Measured properties

## Cu0.9805Zn0.0195 (interdiffusion, 2 wt% Zn, for Zn, 1023 K)
Lab-measured results
diffusion coefficient: 2.5e-10 cm²/s